Measured properties

## (ZrO2)0.92(Y2O3)0.08 (cubic, 298 to 1273 K)
Measured results
linear thermal expansion coefficient: 10.5 10⁻⁶/K

## GaSb (500 K)
Measured results
linear thermal expansion coefficient: 7.1 10⁻⁶/K

## Co (20 K)
Measured results
linear thermal expansion coefficient: 0.118 10⁻⁶/K

## SiC (hexagonal)
Measured results
linear thermal expansion coefficient: 4.3 10⁻⁶/K